Reported measurements

- Al (impurity diffusion, for Zr, 800 to 910 K): activation energy of diffusion (lab-measured) 2.5 eV
- GaAs (for Se, 1273 to 1473 K): activation energy of diffusion (lab-measured) 4.2 eV